In the laboratory, Ni (commercial purity) shows a melting point of 1714 K.

According to lab measurements, Ca(ClO3)2 has a melting point of 613.15 K.

In the laboratory, BaSO4 (barite) shows a melting point of 1855 K.

In the laboratory, U3Si2 (tetragonal) shows a melting point of 1939 K.

According to lab measurements, KF(HF)2 (approximate) has a melting point of 345 K.

According to lab measurements, CdRbP3O9 (benitoite type, congruent) has a melting point of 1024 K.

In the laboratory, AgSbSe2 (Fm-3m, halite) shows a melting point of 910 K.

In the laboratory, Sm (Im-3m, β, bcc) shows a melting point of 1346 K.

According to lab measurements, BiI3 (FeCl3 type) has a melting point of 681 K.

In the laboratory, HgI2 shows a melting point of 530 K.

In the laboratory, BaTiO3 shows a melting point of 1885 K.

According to lab measurements, NaNH2 has a melting point of 481 K.

According to lab measurements, SiBr4 has a melting point of 278.65 K.

In the laboratory, CaF2 shows a melting point of 1683 K.

In the laboratory, UAl2 (cubic, melting or decomposition, not distinguished) shows a melting point of 1861 K.

In the laboratory, CuGaSe2 shows a melting point of 1340 K.

According to lab measurements, Cu7Gd2 (incongruent, peritectic) has a melting point of 1143 K.

In the laboratory, Al6Si2O13 (mullite) shows a melting point of 2120 K.

In the laboratory, Hf (beta) shows a melting point of 2500 K.

In the laboratory, FeS (γ (troilite at room temperature)) shows a melting point of 1468 K.

In the laboratory, ZrC (face-centered cubic, congruent, maximum at about 45 at.% C) shows a melting point of 3693 K.

According to lab measurements, P (white (α-P4)) has a melting point of 317.3 K.

According to lab measurements, BaSn3 has a melting point of 973 K.

In the laboratory, Ru2Ge3 (high-temperature modification, incongruent, peritectic temperature, approximate) shows a melting point of 1770 K.

According to lab measurements, Al65Cu20Fe15 (cubic approximant) has a melting point of 1281 K.

In the laboratory, Li2O shows a melting point of 1706 K.

In the laboratory, FeCl3 (FeCl3 type) shows a melting point of 581 K.

In the laboratory, Ni (commercial grade A) shows a melting point of 1714 K.

In the laboratory, SrMoO4 shows a melting point of 1763 K.

In the laboratory, CoI2 shows a melting point of 789 K.

In the laboratory, Al shows a melting point of 931.5 K.

In the laboratory, SnS2 (congruent, under about 40 atm vapour pressure) shows a melting point of 1143 K.